Experimental results

formula, source, melting point [°C]
PuF6, measured, 52
S (monoclinic), measured, 119
Al2O3 (congruent), measured, 2050
K2S(H2O)5 (orthorhombic), measured, 60
S7NH, measured, 114
SiO2 (cristobalite), measured, 1720
"ZnTe (maximum melting point, under own vapour pressure)", measured, 1300
CrPO4, measured, 1800
HoB12 (cubic), measured, 2100
KEr3Cl10 (incongruent), measured, 490
In (face-centered tetragonal), measured, 157
In (bulk), measured, 155
Ba2SrWO6, measured, 1400
Ni2Ta (incongruent), measured, 1400
Th3Si2 (tetragonal), measured, 1850
"Cr (Im-3m, bcc)", measured, 1900
Tl2Ge2Se5 (incongruent), measured, 502
Lu2O3, measured, 2470
SeF6 (under 1500 mm Hg pressure), measured, -35
OsO4 (white), measured, 40
CaI2(H2O)6, measured, 42
"Sb2S3 (Pnma, orthorhombic)", measured, 550
Y (β), measured, 1520
"Rb (Im-3m, bcc)", measured, 39